{"formula": "SiO2 (amorphous, at 159617 nm)", "source": "measured", "refractive index": 1.9598}
{"formula": "KAl2(AlSi3O10)(OH)2 (at 612.5 nm, muscovite, slow ray, 48.68 um thick sheet)", "source": "measured", "refractive index": 1.598}
{"formula": "CaAl2Si2O8 (at 589 nm, orthorhombic anorthite, least principal value)", "source": "measured", "refractive index": 1.553}
{"formula": "GaAs (at 1060 nm)", "source": "measured", "refractive index": 3.6}
{"formula": "SnS2 (P-3m1, at 690 nm, CdI2 type, in the basal plane, 300 K)", "source": "measured", "refractive index": 3.15}
{"formula": "ZnSiF6(H2O)6 (at 656.3 nm, hexagonal, in the basal plane)", "source": "measured", "refractive index": 1.3808}
{"formula": "Co3(PO4)2(H2O)8 (at 589 nm, least principal value)", "source": "measured", "refractive index": 1.581}
{"formula": "(NH4)2Mg(CrO4)2(H2O)6 (at 671 nm, monoclinic, middle principal value)", "source": "measured", "refractive index": 1.625}
{"formula": "SrTiO3 (at 580 nm)", "source": "measured", "refractive index": 2.417}
{"formula": "Y2Si2O7 (at 589 nm, middle principal value)", "source": "measured", "refractive index": 1.738}
{"formula": "Si (at 495.9 nm)", "source": "measured", "refractive index": 4.32}
{"formula": "Bi4(GeO4)3 (emission peak 480 nm)", "source": "measured", "refractive index": 2.15}
{"formula": "ZrO2 (at 589.3 nm)", "source": "measured", "refractive index": 2.1585}
{"formula": "Na26Si22Al18O84(H2O)12 (at 589 nm, along c)", "source": "measured", "refractive index": 1.495}
{"formula": "Na2Al2Si3O10(H2O)2 (at 589 nm, natrolite, greatest principal value)", "source": "measured", "refractive index": 1.49}
{"formula": "AlSb (at 3500 nm)", "source": "measured", "refractive index": 3.211}
{"formula": "SiO2 (at 589 nm, low quartz, along c)", "source": "measured", "refractive index": 1.5534}
{"formula": "CaSiO3 (P-1, at 589 nm, wollastonite, least principal value)", "source": "measured", "refractive index": 1.62}
{"formula": "Sn (at 630 nm)", "source": "measured", "refractive index": 1.66}
{"formula": "As28Se72 (amorphous, film, at 632.8 nm, after halogen lamp exposure)", "source": "measured", "refractive index": 3.047}
{"formula": "Na0.23Ca0.77Al1.77Si2.23O8 (at 589 nm, bytownite (plagioclase), natural mineral, minor K and Fe, greatest principal value)", "source": "measured", "refractive index": 1.5754}
{"formula": "GaAs (at 546.1 nm)", "source": "measured", "refractive index": 4.02}
{"formula": "Ba0.5Sr0.5TiO3 (film, at 470 nm, 298 K)", "source": "measured", "refractive index": 2.45}
{"formula": "Cs4Ca(VO3)6(H2O)2 (at 589 nm, orthorhombic, greatest principal value)", "source": "measured", "refractive index": 1.8}